| Compound | E_g (eV) |
|---|---|
| LiAlB14 | 1.82 |
| terbium dodecaboride | 0 |